composition, source, density [g/cm³]
"As (metallic form, 298 K)", lab-measured, 5.73
"As2O3 (P21/c, claudetite, calculated from X-ray cell)", lab-measured, 4.26
NdB6, lab-measured, 4.948
VB2 (hexagonal), lab-measured, 5.1
"H2O (ice Ic, cubic)", lab-measured, 0.94
"NaAlSi3O8 (P-1, albite, natural, Ab 98.0 mol%)", lab-measured, 2.622
Na2H2P2O7(H2O)6 (given as specific gravity), lab-measured, 1.848
"Li2CO3 (C2/c, zabuyelite, calculated from X-ray cell)", lab-measured, 2.1